Reported measurements

formula	electron affinity (measured) [eV]
Sb2Se3 (film, hydrazine solution-processed)	3.9
K2CsSb	1.1
InSb	4.6
SnS2	4.2
KCl	0.4
C ((111) face, diamond)	0.38
K2CsSb	0.7
TiO2 (P42/mnm, rutile)	4
Xe (solid, solid xenon, from conduction band minimum V0 relative to vacuum)	0.39
GaAs (before surface band bending, p-type)	4.2
C (Fd-3m, (100) face, diamond, clean surface)	0.65
Si ((111) face)	4.2
Xe (solid, 55 K)	0.5
GaAs (zincblende, 300 K)	4.1
CuSbS2 (film, hydrazine solution-processed film)	3.9
InP (F-43m, zincblende, 300 K)	4.3
SnO2 (film, 2.5% Mg-doped, spin-coated)	5
Rb2Te	0.5
Si (Fd-3m, diamond, 300 K)	4
CdS (P63mc, wurtzite, 298 K)	4.8
Ne (solid)	-1.1
C (diamond, hydrogen-terminated surface)	-1.3
ZnS	3.8
GaP	3.6